Reported measurements

Researchers measured CsGa(SO4)2(H2O)12 (alum) and found that its unit cell is a = 12.427 Å. When Mg3Al2(SiO4)3 (Ia-3d, garnet) is measured, the unit cell is a = 11.44 Å. Researchers measured Al2SiO5 (andalusite, 298 K) and found that its unit cell is a = 7.78 Å, b = 7.92 Å, c = 5.57 Å. Researchers measured Sn2P2Se6 (monoclinic) and found that its unit cell is a = 6.82 Å. When Pu3U (η, tetragonal, high-temperature phase, 52 atoms per cell) is measured, the unit cell is a = 10.57 Å, c = 10.76 Å. Researchers measured WO3 (monoclinic, 298 K) and found that its unit cell is a = 7.3 Å, b = 7.53 Å, c = 7.68 Å. Researchers measured CsClO4 (H0_5 type, 513 K) and found that its unit cell is a = 7.99 Å. Researchers measured S (α) and found that its unit cell is a = 10.45 Å, b = 12.84 Å, c = 24.46 Å. Researchers measured K3PaF8 (Fm-3m, fcc) and found that its unit cell is a = 9.235 Å. When TbNi2B2C (I4/mmm, 298 K) is measured, the unit cell is a = 3.554 Å. Researchers measured FeAsS (monoclinic) and found that its unit cell is a = 9.529 Å, b = 5.661 Å, c = 6.433 Å. Researchers measured Mn2As0.20Sb0.80 (P4/nmm, Cu2Sb type, ferrimagnetic state at exchange inversion temperature, 228 K) and found that its unit cell is c = 6.487 Å. Researchers measured NiP (NiP type, annealed at 880 C, multiphase sample) and found that its unit cell is b = 4.884 Å. When BaFe12O19 (P63/mmc, magnetoplumbite (M type), 298 K) is measured, the unit cell is a = 5.88 Å, c = 23.2 Å. Researchers measured Sn2.9Pb0.1Bi2Se6 (orthorhombic) and found that its unit cell is a = 21.373 Å, b = 4.19 Å, c = 13.69 Å. Researchers measured Sr2TiO4 (I4/mmm, K2MgF4 type) and found that its unit cell is a = 3.884 Å, c = 12.6 Å.